Reported measurements

composition	effective paramagnetic moment (lab-measured) [μB]
Co0.8Ni0.2As3 (Im-3, skutterudite, for Ni)	0.8
Cr2O3(H2O)7 (for Cr)	3.85
Tb2NiB10 (Pbam, for Tb)	8.92
GdAl2 (for Gd)	7.94
NiAl2O4 (Fd-3m, powder, spinel, quenched from 1273 K, for Ni)	3.24
CeSn3 (Curie-Weiss fit above 220 K, for Ce)	2.65
Nd2O3 (from room-temperature susceptibility, Curie law without Weiss constant, for Nd, 298 K)	3.43
UAsSe (P4/nmm, ZrSiS type, for U)	3.41
Fe2(SO4)3 (for Fe)	5.86
TbAuGa (Pnma, TiNiSi type, for Tb)	9.7
Fe0.005Co0.995Sb3 (skutterudite, nominal Fe content, for Fe)	0.654
EuZn2As2 (P-3m1, polycrystal, CaAl2Si2 type, for Eu)	7.1